- CaLaBa(Cu0.99Fe0.01)3O7 (P4/mmm, polycrystal, tetragonal, species G, fresh sample, for Fe, 298 K): quadrupole splitting (measured) 0.65 mm/s
- ErRh4B4 (dilute 57Co/57Fe impurity, about 100 ppm, sample B, for Fe, 1.1 K): quadrupole splitting (measured) 0.49 mm/s
- YSr2Cu2.78Fe0.01(SO4)0.21O7 (Pmmm, polycrystal, species A, fourfold planar Cu(1) site, for Fe, 298 K): quadrupole splitting (measured) 2 mm/s
- Eu2FeNbO7 (powder, distorted pyrochlore, outer doublet, one of three Fe sites, for Fe, 298 K): quadrupole splitting (measured) 2.2 mm/s
- FeOOH (Pnma, powder, goethite, maximum-probability value of distribution, paramagnetic state, for Fe, 400 K): quadrupole splitting (measured) 0.46 mm/s
- FeAsS (arsenopyrite, natural mineral, for Fe): quadrupole splitting (measured) 1 mm/s
- CaLaBa(Cu0.93Fe0.07)3O7 (P4/mmm, polycrystal, tetragonal, species C, chain site square pyramid, aged 12 years, for Fe, 298 K): quadrupole splitting (measured) 1.2 mm/s
- Sn(SO3F)2 (for Sn): quadrupole splitting (measured) 0.68 mm/s
- TeF4 (for Te, 80 K): quadrupole splitting (measured) 6.8 mm/s
- OsP2 (190Os 186.7 keV line, as eQVzz/4 with asymmetry factor, for Os): quadrupole splitting (measured) 2.1 mm/s
- Fe2(PO4)O (Pnma, α, Fe(II) site, for Fe, 295 K): quadrupole splitting (measured) 2.4 mm/s
- YBa2Cu2.95Fe0.05O7 (component D-1 (Cu1 site); oxygen-loaded at 723 K, oxygen content 7-x, for Fe, 298 K): quadrupole splitting (measured) 2 mm/s